Laboratory data

According to lab measurements, CaCO3 (at 589 nm, calcite, in the basal plane) has a refractive index of 1.654.
According to lab measurements, PbCO3 (Pnma, at 589 nm, cerussite, aragonite type, vibration along b, middle principal value) has a refractive index of 2.076.
In the laboratory, MgSiO3 (at 589 nm, enstatite, middle principal value) shows a refractive index of 1.662.
According to lab measurements, As2S3 (amorphous, at 250 nm) has a refractive index of 2.48.
In the laboratory, Zn5(CO3)2(OH)6 (C2/m, at 589 nm, hydrozincite, greatest principal value) shows a refractive index of 1.75.
According to lab measurements, NiSO4(H2O)6 (P41212, at 589 nm, retgersite, in the basal plane) has a refractive index of 1.511.
In the laboratory, Cu2Cl(OH)3 (Pnma, at 589 nm, atacamite, greatest principal value) shows a refractive index of 1.88.
In the laboratory, Zn4Si2O7(OH)2(H2O) (at 589 nm, calamine (hemimorphite), greatest principal value) shows a refractive index of 1.636.